Mg2SiO4 (forsterite, at 1 MHz, average over directions) | experimental | static permittivity 7
Pb2Bi4Ti5O18 (ceramic, five-layer Aurivillius, solid-state reaction, 298 K) | experimental | static permittivity 100